Lanthanum monoantimonide (LaSb) is a metallic conductor, and has no band gap. Lanthanum sesquicarbide (La2C3) is a metallic conductor, and has no band gap.